{"formula": "MnI2 (field 11.79 kOe along [001], fit above about 15 K, along c)", "source": "lab-measured", "Curie-Weiss temperature [K]": -8}
{"formula": "CePd2Si2 (I4/mmm, polycrystal, ThCr2Si2 type, 100 to 300 K)", "source": "lab-measured", "Curie-Weiss temperature [K]": -75}
{"formula": "Gd2Sn2O7 (approximate)", "source": "lab-measured", "Curie-Weiss temperature [K]": -10}
{"formula": "MnWO4", "source": "lab-measured", "Curie-Weiss temperature [K]": -72}